Measured properties

YSr2Cu2.9Fe0.1O7 (doublet III, octahedral Fe on Cu(1) site; oxygen content nominal, for Fe, 298 K) by measurement -> quadrupole splitting 0.36 mm/s
Fe7Si8O22(OH)2 (grunerite, Fe2+ at M1 site, for Fe, 298 K) by measurement -> quadrupole splitting 2.8 mm/s
Fe(OH)2 (for Fe, 90 K) by measurement -> quadrupole splitting 3 mm/s
SnF2 (for Sn) by measurement -> quadrupole splitting 1.7 mm/s
Nd1.1Fe4B4 (minority phase in multiphase Nd9Fe72.5B18.5 sample, for Fe, 298 K) by measurement -> quadrupole splitting 0.56 mm/s
TmFe4B (2c site, for Fe, 77 K) by measurement -> quadrupole splitting 0.55 mm/s
KFe3AlSi3O10(OH)2 (annite, Fe3+ doublet, synthetic, for Fe, 295 K) by measurement -> quadrupole splitting 0.55 mm/s
YBa2Cu2.94Fe0.06O7 (powder, first of three doublets; oxygen content 7-delta, for Fe, 300 K) by measurement -> quadrupole splitting 2 mm/s
La2Fe14B (4e site, for Fe, 298 K) by measurement -> quadrupole splitting 0.32 mm/s
AuSe (powder, β, Au(III) site, alternative nested doublet fit, minor α-AuSe and Au impurity, for Au) by measurement -> quadrupole splitting 2.9 mm/s
FeOOH (β, second of two components, for Fe, 80 K) by measurement -> quadrupole splitting 0.2 mm/s
Ba0.75Ca0.25Fe12O19 (powder, magnetoplumbite, 2b site, for Fe, 298 K) by measurement -> quadrupole splitting 2.2 mm/s
FeCl2(H2O)2 (monoclinic, given as quadrupole interaction, asymmetry parameter 0.3, for Fe) by measurement -> quadrupole splitting 2.3 mm/s
ZnFe2O4 (component of multiphase laser-deposited sample, for Fe, 298 K) by measurement -> quadrupole splitting 0.43 mm/s
SrFe6Cr6O19 (4f1 site, paramagnetic, for Fe, 489 K) by measurement -> quadrupole splitting 0.37 mm/s
FeO(OH) (Cmcm, lepidocrocite, magnetically ordered state, for Fe, 4.2 K) by measurement -> quadrupole splitting 0.02 mm/s
Fe2O3 (R-3c, hematite, ambient pressure, for Fe) by measurement -> quadrupole splitting 0.4 mm/s
FeGe (P213, cubic B20, paramagnetic state, for Fe, 700 K) by measurement -> quadrupole splitting 0.07 mm/s
FeIn2S4 (Fd-3m, thiospinel (indite), high-spin octahedral Fe2+, for Fe, 79 K) by measurement -> quadrupole splitting 3.1 mm/s
Cs4Sn(HPO3)3 (for Sn) by measurement -> quadrupole splitting 1.7 mm/s
KAl3Si3O10(OH)2 (muscovite, Fe2+ impurity, second doublet, typical value, for Fe, 298 K) by measurement -> quadrupole splitting 2.2 mm/s
NaFeF4 (amorphous, mean of distribution, vapour-deposited, for Fe, 298 K) by measurement -> quadrupole splitting 0.73 mm/s
Fe(OH)3 (amorphous, for Fe) by measurement -> quadrupole splitting 0.62 mm/s
SnO (film, α, SnO component of film annealed at 200 C, 3.0% oxygen, for Sn, 295 K) by measurement -> quadrupole splitting 1.4 mm/s